Measured properties

According to lab measurements, Cr3Si (Pm-3n, A15) has a melting point of 1773 °C.
According to lab measurements, ReSi (incongruent (peritectic)) has a melting point of 1820 °C.
According to lab measurements, PbS has a melting point of 1106 °C.
According to lab measurements, PbI2 (hexagonal) has a melting point of 408 °C.
According to lab measurements, P (red, triclinic) has a melting point of 597 °C.
According to lab measurements, CrCl2 has a melting point of 814 °C.
According to lab measurements, Na2S has a melting point of 1160 °C.
In the laboratory, SF4 shows a melting point of -128 °C.
In the laboratory, SeF4 shows a melting point of -13.8 °C.
In the laboratory, TeI4 shows a melting point of 259 °C.
According to lab measurements, Na2HPO4(H2O)12 (incongruent) has a melting point of 34.6 °C.
In the laboratory, Cr3C2 (orthorhombic) shows a melting point of 1800 °C.
According to lab measurements, Al2S3 has a melting point of 1130 °C.
In the laboratory, Tl2Se shows a melting point of 390 °C.
In the laboratory, Y2O2S (hexagonal) shows a melting point of 2120 °C.
According to lab measurements, RbCl has a melting point of 724 °C.
In the laboratory, Pt(NH3)2Cl4 (cis isomer) shows a melting point of 240 °C.
According to lab measurements, Li2W4O13 (incongruent) has a melting point of 800 °C.
According to lab measurements, SiO2 (tridymite) has a melting point of 1680 °C.
In the laboratory, Sn4As3 shows a melting point of 605 °C.
In the laboratory, SiHF2Cl shows a melting point of -144 °C.
According to lab measurements, Xe (solid, at 611 Torr) has a melting point of -111.9 °C.
According to lab measurements, LaAlO3 has a melting point of 2050 °C.
According to lab measurements, AlN (P63mc, wurtzite, under 100-500 atm N2) has a melting point of 2750 °C.